Laboratory data

compound	formation enthalpy (experimental) [kcal/mol]
Ca(H2PO4)2 (amorphous)	-742.04
KBr (298 K)	-94.21
HgSO4 (291 K)	-166.6
K2O	-85
KBH4 (298 K)	-54.4
UBi (298 K)	-17.6
Al2SiO5 (kyanite)	-617.4
Rb2CO3 (298 K)	-269
NaVO3 (298 K)	-274.2
TiBr2 (298 K)	-96.9
Ti3O5 (298 K)	-584
Ca5(SiO4)2(CO3) (spurrite)	-1410.1
LiNO3 (298 K)	-115.47
BeB6 (298 K)	-26
BaI2 (PbCl2 type, 298 K)	-144
UOBr2 (bromine reference state is Br2 gas, 298 K)	-246.9
(NH4)3AsO4 (298 K)	-306.11
CaTiO3 (perovskite, 298 K)	-397
Al2Si2O5(OH)4 (kaolinite, 298 K)	-964.47
CNBr (298 K)	33.58
Mn(N3)2 (298 K)	92.2
MnAl3 (298 K)	-15.3
TaS2 (298 K)	-84.6
K2Cr2O7	-500.9